Reported measurements

Task: give the experimental result for Pb10(OH)2(PO4)6 (P63/m, H5_7 type).
Answer: unit cell a = 9.9 Å

Task: give the experimental result for Ce3I(SiS4)2 (monoclinic).
Answer: unit cell a = 15.973 Å

Q: What unit cell has been measured for GdVO4?
A: a = 7.21 Å, b = 7.21 Å, c = 6.35 Å.

Task: give the experimental result for Mg3Al2(SiO4)3 (pyrope).
Answer: unit cell a = 11.53 Å

Task: give the experimental result for Ca (P63/mmc, β, hcp, high-temperature phase).
Answer: unit cell a = 3.94 Å, c = 6.44 Å

Q: What unit cell has been measured for Ca6La4Si2P4O26 (P63/m, apatite)?
A: a = 9.57 Å, c = 7.02 Å.

Task: give the experimental result for (NH4)3FeF6 (tetragonal).
Answer: unit cell a = 6.39 Å, c = 9.3 Å

Task: give the experimental result for V3Sb (Pm-3n, A15).
Answer: unit cell a = 4.94 Å

Task: give the experimental result for Cu75Ru25 (film, fcc, metastable, formed by ion irradiation).
Answer: unit cell a = 3.6 Å

Q: What unit cell has been measured for Ni3N (P6322, hexagonal, recovered from 20 GPa and 2000 K)?
A: a = 4.62 Å, c = 4.3 Å.

Task: give the experimental result for CaUF6 (P-3c1, LaF3 type, indexed as LaF3 type, structure type uncertain).
Answer: unit cell a = 6.928 Å, c = 7.127 Å

Task: give the experimental result for Tl1.9Ba2Cu1.1O6.4 (Tl2021, face-centered orthorhombic).
Answer: unit cell a = 5.445 Å, b = 5.492 Å, c = 23.172 Å